- Nd(OH)3 (film, 1s, in surface oxide layer on oxidised MgNd alloy, for O): core-level binding energy (measured) 532 eV
- MoS2 (monolayer, 2p, undoped, for S): core-level binding energy (measured) 162.4 eV
- Os (3p3/2, for Os): core-level binding energy (measured) 2458 eV
- KI (3p1/2, for I): core-level binding energy (measured) 930 eV
- C (graphene, C 1s, C-C peak, for C): core-level binding energy (measured) 284.5 eV
- In (3d3/2, for In): core-level binding energy (measured) 451.2 eV
- Ca1.97Sm0.03GaNbO6 (Pnma, powder, double perovskite, 3d5/2, C 1s referenced, for Sm): core-level binding energy (measured) 1083.5 eV
- Eu (4d3/2, for Eu): core-level binding energy (measured) 133 eV
- Cu (3p, Fermi level reference, for Cu): core-level binding energy (measured) 75.13 eV
- NaF (1s, for Na): core-level binding energy (measured) 1074.2 eV
- Nd (4d, multiplet-split, for Nd): core-level binding energy (measured) 120.5 eV
- B2O3 (amorphous, O 1s, for O): core-level binding energy (measured) 533.3 eV
- Bi2O3 (4f7/2, for Bi): core-level binding energy (measured) 160 eV
- NiO (2p3/2, for Ni): core-level binding energy (measured) 853.8 eV
- I (3p1/2, for I): core-level binding energy (measured) 931 eV
- La2(CO3)3 (3d5/2 main line, relative to vacuum, for La): core-level binding energy (measured) 843.2 eV
- Ge (2p3/2, for Ge): core-level binding energy (measured) 1217.8 eV
- Li (1s, relative to Fermi level, for Li): core-level binding energy (measured) 54.8 eV
- Ga (3s, relative to Fermi level, for Ga): core-level binding energy (measured) 159.5 eV
- K2Pt(CN)6 (4f7/2, for Pt): core-level binding energy (measured) 76.2 eV
- Au (4d3/2 (N4), for Au): core-level binding energy (measured) 352 eV
- K3Mn(NO)(CN)5(H2O)2 (N 1s, NO group, for N): core-level binding energy (measured) 401.6 eV
- KCl (2p3/2, for K): core-level binding energy (measured) 292 eV
- Cu3AsS4 (Pmn21, enargite, As 3d3/2, lower-energy of two fitted components, natural mineral surface, for As): core-level binding energy (measured) 42.7 eV